Values from experiment

## Nd3Co13B2 (P6/mmm, 298 K)
Measured results
unit cell: c = 10.846 Å

## Pu3In (Pm-3m, AuCu3 type)
Measured results
unit cell: a = 4.703 Å